Reported measurements

By experiment, one obtains for CuInSe2 (I-42d, chalcopyrite, along c, 298 K) a linear thermal expansion coefficient of 7.9 10⁻⁶/K.
By experiment, one obtains for K2SO4 (H1_6 type, along a) a linear thermal expansion coefficient of 36 10⁻⁶/K.
By experiment, one obtains for KPb2Br5 (monoclinic, along a) a linear thermal expansion coefficient of 40 10⁻⁶/K.
Measurements on GeO2 (amorphous, glass, 298 to 573 K) yield a linear thermal expansion coefficient of 7.63 10⁻⁶/K.
By experiment, one obtains for MnF2 (P42/mnm, polycrystal, rutile, mean coefficient, pressed compact, 298 to 723 K) a linear thermal expansion coefficient of 10.1 10⁻⁶/K.
Measurements on CaF2 yield a linear thermal expansion coefficient of 18.19 10⁻⁶/K.
Measurements on Al6Si2O13 (ceramic) yield a linear thermal expansion coefficient of 5.3 10⁻⁶/K.
By experiment, one obtains for BeO (ceramic, 293 to 773 K) a linear thermal expansion coefficient of 7.7 10⁻⁶/K.
By experiment, one obtains for AlN a linear thermal expansion coefficient of 2.69 10⁻⁶/K.
Measurements on GaN (P63mc, wurtzite, along c, 293 to 1073 K) yield a linear thermal expansion coefficient of 4 10⁻⁶/K.
By experiment, one obtains for Cs2CuCl4 (along a, 275 K) a linear thermal expansion coefficient of 35.5 10⁻⁶/K.
Measurements on HoB12 yield a linear thermal expansion coefficient of 3.6 10⁻⁶/K.
By experiment, one obtains for Re0.248W0.752 (25 wt% Re, well-annealed, provisional values, 2600 K) a linear thermal expansion coefficient of 9.5 10⁻⁶/K.
By experiment, one obtains for PuO2 (Fm-3m, fluorite, 298 to 773 K) a linear thermal expansion coefficient of 9 10⁻⁶/K.
By experiment, one obtains for Mg2Al4Si5O18 (powder, cordierite, mean over range, relatively pure natural mineral prefired at 1100 C, 293 to 373 K) a linear thermal expansion coefficient of 0.6 10⁻⁶/K.
Measurements on CuAlO2 (R-3m, delafossite, along a) yield a linear thermal expansion coefficient of 11 10⁻⁶/K.